Mo4P3 is a metal ($E_g$ = 0 eV). What is the band gap of CdMo6S8? It has none, as it is a metal.